Experimental results

BiCuSeO (polycrystal, 1e+18 carriers per cm³, undoped, p-type, 298 K) | lab-measured | hole mobility 22 cm²/(V s)
BiCuSeO (undoped sample, approximate value, 300 K) | lab-measured | hole mobility 10 cm²/(V s)
GeS (Pnma, orthorhombic) | lab-measured | hole mobility 90 cm²/(V s)
CrSi2 (P6222, 7.7e+20 carriers per cm³, C40, bulk sample, approximate, Hall, 300 K) | lab-measured | hole mobility 12 cm²/(V s)
SiC (300 K) | lab-measured | hole mobility 75 cm²/(V s)
Si (lightly doped p-type, 298 K) | lab-measured | hole mobility 450 cm²/(V s)
CuInSe2 (film, 1.2e+16 carriers per cm³, p-type, evaporated, as-grown at 523) | lab-measured | hole mobility 141 cm²/(V s)
PbS (Fm-3m, cubic, 77 K) | lab-measured | hole mobility 15000 cm²/(V s)
CdTe (2e+13 carriers per cm³, p-type, after In diffusion anneal under Cd vapor at 700 C, 300 K) | lab-measured | hole mobility 20 cm²/(V s)
Ge (Fd-3m, diamond, intrinsic, drift, 300 K) | lab-measured | hole mobility 1900 cm²/(V s)
ZnGeP2 (I-42d, 1e+13 carriers per cm³, p-type, 300 K) | lab-measured | hole mobility 18 cm²/(V s)
Zn3As2 (lightly doped, 300 K) | lab-measured | hole mobility 10 cm²/(V s)